Reported measurements

In the laboratory, Zn3P2 (tetragonal, direct, approximate) shows an optical gap of 1.6 eV.
According to lab measurements, NaCl (absorption edge, approximate) has an optical gap of 8.0 eV.